As measured, W2N (β, fcc, L'1) is found to have a unit cell of a = 4.12 Å. Al2Si2O5(OH)4 (dickite) was studied experimentally, and its unit cell equals a = 5.138 Å, b = 8.918 Å, c = 14.39 Å. As measured, Ca2Al(Si3AlO10)(OH)2 (orthoprehnite, P2cm setting) is found to have a unit cell of a = 4.626 Å, b = 5.482 Å, c = 18.483 Å. As measured, Np(BH4)4 (P42/nmc) is found to have a unit cell of a = 8.559 Å, c = 6.017 Å. As measured, BaZrO3 (perovskite, pseudocubic lattice parameter) is found to have a unit cell of a = 4.193 Å. As measured, LaCuO3 (P4/m, powder, tetragonal perovskite, nominal LaCuO3-δ, δ between 0 and 0.2) is found to have a unit cell of a = 3.819 Å, c = 3.973 Å. CuAgPO4 (β) was studied experimentally, and its unit cell equals a = 7.5 Å, b = 15.751 Å, c = 5.702 Å. As measured, UInPd (P-62m, Fe2P type) is found to have a unit cell of a = 7.421 Å.